Experimental results

## UO3 (ε, triclinic)
Lab-measured results
unit cell: a = 4.002 Å, b = 3.841 Å, c = 4.165 Å

## In6S7
Lab-measured results
unit cell: b = 3.887 Å, c = 17.705 Å

## GaAs (F-43m, zinc blende)
Lab-measured results
unit cell: a = 5.652 Å

## Ce2Ir3Ge5 (U2Co3Si5 type)
Lab-measured results
unit cell: a = 10.189 Å, b = 11.97 Å, c = 6.06 Å

## Cs4InSbBr12 (tetragonal, distorted K2PtCl6 type, 294 K)
Lab-measured results
unit cell: a = 7.672 Å, c = 10.85 Å

## Ru0.739Rh0.261 (ε, annealed at 1700 °C)
Lab-measured results
unit cell: a = 2.705 Å, c = 4.291 Å

## Na3.80K0.31Ca1.61Mg0.11Al7.60Fe0.17Si40.30O96(H2O)26.03 (mordenite, natural hydrated mineral, analysed composition)
Lab-measured results
unit cell: a = 18.089 Å, b = 20.451 Å, c = 7.512 Å

## NaLiFePO4F (orthorhombic)
Lab-measured results
unit cell: a = 5.075 Å, b = 13.66 Å, c = 11.135 Å

## Al2Ca (Fd-3m, C15)
Lab-measured results
unit cell: a = 8 Å

## ScVTe2O8
Lab-measured results
unit cell: a = 7.977 Å, b = 5.087 Å, c = 16.565 Å

## KH2AsO4 (tetragonal, 298 K)
Lab-measured results
unit cell: a = 7.63 Å, c = 7.16 Å

## GaRb3P2
Lab-measured results
unit cell: a = 14.634 Å, b = 24.893 Å, c = 9.163 Å

## I (orthorhombic, 293 K)
Lab-measured results
unit cell: a = 4.787 Å, b = 7.266 Å, c = 9.793 Å

## La2(SO4)3(H2O)9 (P63/m)
Lab-measured results
unit cell: a = 11.009 Å

## FeCrMo0.2 (Im-3m, polycrystal, bcc, as-cast, from (110) peak, 298 K)
Lab-measured results
unit cell: a = 2.91 Å

## (NH4)3VF6
Lab-measured results
unit cell: a = 9.04 Å